Values from experiment

Experiment gives MnBi a saturation magnetisation of 0.88 T.